{"formula": "LiTaO3 (congruent (Li-deficient) composition, approximate)", "source": "experimental", "ferroelectric Curie temperature [°C]": 600}
{"formula": "Bi2WO6 (Aurivillius)", "source": "experimental", "ferroelectric Curie temperature [°C]": 950}
{"formula": "Pb(Mg0.33333Nb0.66667)0.62Ti0.38O3 (tetragonal perovskite, on cooling, cubic to tetragonal)", "source": "experimental", "ferroelectric Curie temperature [°C]": 168.5}
{"formula": "Na0.5Bi2.5Nb2O9 (ceramic, bismuth layer structure (m=2))", "source": "experimental", "ferroelectric Curie temperature [°C]": 770}
{"formula": "Bi0.5Na0.5TiO3 (rhombohedral perovskite, approximate, relaxor ferroelectric)", "source": "experimental", "ferroelectric Curie temperature [°C]": 320}
{"formula": "KTa0.52Nb0.48O3", "source": "experimental", "ferroelectric Curie temperature [°C]": 88}
{"formula": "Pb0.972Ge0.028Te", "source": "experimental", "ferroelectric Curie temperature [°C]": -173}
{"formula": "Bi4Ti3O12 (bismuth layer-structured)", "source": "experimental", "ferroelectric Curie temperature [°C]": 680}
{"formula": "Ba0.97Ca0.03TiO3 (ceramic, 3 at.% Li-doped, at 100 kHz, on heating, approximate)", "source": "experimental", "ferroelectric Curie temperature [°C]": 130}
{"formula": "Pb(Mg0.3333Nb0.6667)0.67Ti0.33O3", "source": "experimental", "ferroelectric Curie temperature [°C]": 145}
{"formula": "Bi0.5Pb0.5Sc0.5Ti0.5O3 (film, perovskite, epitaxial film, from permittivity maximum)", "source": "experimental", "ferroelectric Curie temperature [°C]": 460}
{"formula": "Pb3MgNb2O9 (perovskite, relaxor, permittivity maximum)", "source": "experimental", "ferroelectric Curie temperature [°C]": -15}
{"formula": "Pb(Sc0.5Nb0.5)O3", "source": "experimental", "ferroelectric Curie temperature [°C]": 90}
{"formula": "(Pb(Fe0.5Nb0.5)O3)0.93(PbTiO3)0.07 (perovskite, approximate value, at morphotropic phase boundary composition)", "source": "experimental", "ferroelectric Curie temperature [°C]": 140}
{"formula": "PbTiO3 (tetragonal perovskite)", "source": "experimental", "ferroelectric Curie temperature [°C]": 490}
{"formula": "Pb(Mg0.2333Nb0.4667Ti0.3)O3", "source": "experimental", "ferroelectric Curie temperature [°C]": 155}
{"formula": "Pb(Zr0.95Ti0.05)O3 (ceramic, doped with about 2% Nb)", "source": "experimental", "ferroelectric Curie temperature [°C]": 227}
{"formula": "BaTiO3 (ceramic, 0.5 wt% Er additive)", "source": "experimental", "ferroelectric Curie temperature [°C]": 128}
{"formula": "Pb(Mg0.3333Nb0.6667)0.65Ti0.35O3 (film, perovskite, broad maximum, sol-gel film 0.4 um thick)", "source": "experimental", "ferroelectric Curie temperature [°C]": 148}
{"formula": "PbNb2O6 (orthorhombic tungsten bronze)", "source": "experimental", "ferroelectric Curie temperature [°C]": 570}
{"formula": "SrBi2Ta2O9 (ceramic, approximate, from permittivity peak)", "source": "experimental", "ferroelectric Curie temperature [°C]": 320}
{"formula": "PbMg0.2867Nb0.5733Ti0.14O3 (ceramic)", "source": "experimental", "ferroelectric Curie temperature [°C]": 45}
{"formula": "BiFeO3 (R3c, rhombohedrally distorted perovskite)", "source": "experimental", "ferroelectric Curie temperature [°C]": 850}
{"formula": "CaBi4Ti4O15", "source": "experimental", "ferroelectric Curie temperature [°C]": 790}